- PbS (Fm-3m, at 589 nm, galena, fresh cleavage face): extinction coefficient (measured) 1.719
- SiC (at 2000 nm, uniaxial polytype, not named, in the basal plane): extinction coefficient (measured) 0.000398